Measured properties

## Si (donor-acceptor pair, for Ir substitutional-Ir interstitial pair)
Lab-measured results
defect level above the valence band: 0.14 eV

## GaAs (F-43m, zincblende, acceptor, for Li)
Lab-measured results
defect level above the valence band: 0.023 eV

## AlN (film, acceptor, for Mg, 10 K)
Lab-measured results
defect level above the valence band: 0.51 eV

## GaN (donor-like state, approximate value, for As)
Lab-measured results
defect level above the valence band: 0.6 eV

## GaAs (acceptor, As site, for C)
Lab-measured results
defect level above the valence band: 0.025 eV

## GaAs (zone-melted, Cr-doped, for Cr)
Lab-measured results
defect level above the valence band: 0.8 eV

## Si (acceptor, shallow, for Al)
Lab-measured results
defect level above the valence band: 0.072 eV

## Si (deep level, for Zn)
Lab-measured results
defect level above the valence band: 0.32 eV

## GaAs (film, acceptor, activation energy, for Fe)
Lab-measured results
defect level above the valence band: 0.5 eV

## GaAs (acceptor, for Cu)
Lab-measured results
defect level above the valence band: 0.42 eV

## SiC (4H, for V)
Lab-measured results
defect level above the valence band: 1.6 eV

## Ge (acceptor, first of three levels, for Ag)
Lab-measured results
defect level above the valence band: 0.13 eV

## GaAs (double donor, for As antisite)
Lab-measured results
defect level above the valence band: 0.7 eV

## GaP (isoelectronic hole trap, P site, for Bi)
Lab-measured results
defect level above the valence band: 0.038 eV

## Si (majority-carrier trap, p-type Czochralski Si, for punched-out dislocation loop)
Lab-measured results
defect level above the valence band: 0.26 eV

## GaN (P63mc, wurtzite, acceptor, Ga site, for Hg)
Lab-measured results
defect level above the valence band: 0.8 eV

## Si (for platinum-hydrogen complex)
Lab-measured results
defect level above the valence band: 0.4 eV

## Si (interstitial, donor, (+/0), for C)
Lab-measured results
defect level above the valence band: 0.27 eV

## Ge (acceptor, first of two levels, for Zn)
Lab-measured results
defect level above the valence band: 0.03 eV

## Si (double donor, (+/++), for Si vacancy)
Lab-measured results
defect level above the valence band: 0.13 eV

## Cu2O (Pn-3m, cuprite, acceptor, for vacancy, 298 K)
Lab-measured results
defect level above the valence band: 0.4 eV

## Si (acceptor, substitutional, ionisation energy, for B)
Lab-measured results
defect level above the valence band: 0.045 eV

## Ge (interstitial Cu, hole trap in quenched Ge, for Cu)
Lab-measured results
defect level above the valence band: 0.23 eV

## GaAs (EL2, double donor, second ionisation (+/++), semi-insulating, for As antisite)
Lab-measured results
defect level above the valence band: 0.54 eV

## InSb (double acceptor, first level, for Ag)
Lab-measured results
defect level above the valence band: 0.022 eV

## GaAs (acceptor, for Cr, 300 K)
Lab-measured results
defect level above the valence band: 0.82 eV

## GaN (acceptor, -/0 transition, Ga site, for Mg)
Lab-measured results
defect level above the valence band: 0.223 eV

## Si (donor (0/+), for Au)
Lab-measured results
defect level above the valence band: 0.35 eV

## Si (acceptor, substitutional, for Al)
Lab-measured results
defect level above the valence band: 0.069 eV

## GaAs (double donor, As on Ga site, lower level, from surface Fermi-level pinning, for As antisite)
Lab-measured results
defect level above the valence band: 0.5 eV

## Si (deep donor, annealed (latent) state, for boron-oxygen complex BsO2i)
Lab-measured results
defect level above the valence band: 0.56 eV

## GaP (acceptor, hole binding energy, approximate, for Mn)
Lab-measured results
defect level above the valence band: 0.4 eV